{"formula": "Ge ((111) face, 200 g load, 298 K)", "source": "experimental", "Vickers hardness [kgf/mm²]": 1020}
{"formula": "Pt0.938Zr0.062 (3 wt% Zr, solution-treated)", "source": "experimental", "Vickers hardness [kgf/mm²]": 290}
{"formula": "CrN (film, approximate, hard coating)", "source": "experimental", "Vickers hardness [kgf/mm²]": 1800}
{"formula": "SiC (approximate)", "source": "experimental", "Vickers hardness [kgf/mm²]": 3500}
{"formula": "V (calciothermic, 0.044 wt% O, 0.002 wt% N, 0.224 wt% C)", "source": "experimental", "Vickers hardness [kgf/mm²]": 100}
{"formula": "Ta0.98W0.02 (polycrystal, HV1, strip annealed 1150 °C 35 min)", "source": "experimental", "Vickers hardness [kgf/mm²]": 114}
{"formula": "Au (approximate)", "source": "experimental", "Vickers hardness [kgf/mm²]": 50}
{"formula": "Np (99.1% pure)", "source": "experimental", "Vickers hardness [kgf/mm²]": 355}
{"formula": "Ti0.9785In0.0215 (P63/mmc, polycrystal, alpha, 5 wt% In, large scatter)", "source": "experimental", "Vickers hardness [kgf/mm²]": 402.6}
{"formula": "Pb9Sb22S42 (P63, zinkenite, 100 g load)", "source": "experimental", "Vickers hardness [kgf/mm²]": 185}
{"formula": "VN (microhardness, approximate)", "source": "experimental", "Vickers hardness [kgf/mm²]": 1520}
{"formula": "Fe3O4 (magnetite, mean for natural mineral, range 480-734)", "source": "experimental", "Vickers hardness [kgf/mm²]": 581}
{"formula": "TiC (Fm-3m, B1 (NaCl))", "source": "experimental", "Vickers hardness [kgf/mm²]": 3000}
{"formula": "CrMnFeCoNi (additively manufactured, before laser shock peening)", "source": "experimental", "Vickers hardness [kgf/mm²]": 201}
{"formula": "Cu3Sn (298 K)", "source": "experimental", "Vickers hardness [kgf/mm²]": 343}
{"formula": "C (Fd-3m, (110) face, diamond, natural type Ia, 1 kg load, along <110>, 293 K)", "source": "experimental", "Vickers hardness [kgf/mm²]": 9000}
{"formula": "Mg17Al12 (423 K)", "source": "experimental", "Vickers hardness [kgf/mm²]": 149}
{"formula": "Cr7C3 (film, CVD coating on 42CrMo4 steel, HV0.03)", "source": "experimental", "Vickers hardness [kgf/mm²]": 1910}
{"formula": "PuZn8", "source": "experimental", "Vickers hardness [kgf/mm²]": 385}
{"formula": "Fe2N (ξ, orthorhombic, approximate, nitrided layer on pure iron)", "source": "experimental", "Vickers hardness [kgf/mm²]": 260}
{"formula": "Ag0.998Ti0.002 (polycrystal, annealed in Ar)", "source": "experimental", "Vickers hardness [kgf/mm²]": 35}
{"formula": "Ce (10 kg load)", "source": "experimental", "Vickers hardness [kgf/mm²]": 24}
{"formula": "Mo2C (hexagonal)", "source": "experimental", "Vickers hardness [kgf/mm²]": 1480}
{"formula": "ZrO2 (monoclinic, HV0.05)", "source": "experimental", "Vickers hardness [kgf/mm²]": 1200}